Reported measurements

YB12 by measurement -> Seebeck coefficient -3.8 μV/K
V (150 K) by measurement -> Seebeck coefficient 1.52 μV/K